formula & method & linear thermal expansion coefficient [10⁻⁶/K] \\
\hline
LaYO3 (doped with 10 mol% Sr, moist air) & experiment & 11.4 \\